For vanadium disilicide (VSi2), the gap is zero.

SiSn2S4 is a semiconductor whose gap is around 2.0 eV.

SiC (α) is characterized by a gap of around 3.0 eV.

Mn5Si3 has no gap: it is a metal.

Hafnium disilicide has a gap of 0 eV. It is a metal.

The gap of UPt2Si2 is 0 eV, as it is metallic.